Laboratory data

formula	unit cell (experimental)
Co(NH3)5(NCS)(NCS)2 (cubic)	a = 10.94 Å
Gd(OH)3 (P63/m)	a = 6.345 Å, c = 3.63 Å
Ta4Co2C (Fd-3m, eta (filled Ti2Ni type))	a = 11.59 Å
Zr2S3 (defective B1, random Zr vacancies, 298 K)	a = 10.253 Å
EuCO3 (orthorhombic)	a = 5.1 Å, b = 8.42 Å, c = 6.03 Å
Ag2Se (α, cubic)	a = 4.983 Å
Mn26Si45 (Nowotny chimney ladder, tetragonal)	a = 5.52 Å
SiO2 (P43212, keatite)	a = 7.464 Å, c = 8.62 Å
YSbPd (F-43m, MgAgAs type (half-Heusler))	a = 6.497 Å
Ni13P3Sn8 (T4, triclinic Ni13P3Sn8 type)	b = 21.498 Å
SrAg (orthorhombic)	a = 16.558 Å, b = 4.788 Å, c = 6.385 Å
Cs2CdGe3Se8 (orthorhombic)	a = 7.705 Å, b = 12.682 Å, c = 17.821 Å